Laboratory data

Measurements on Nd2Ti2O7 (ceramic) yield a ferroelectric Curie temperature of 1480 °C.
By experiment, one obtains for BaTiO3 (tetragonal, tetragonal to cubic transition) a ferroelectric Curie temperature of 130 °C.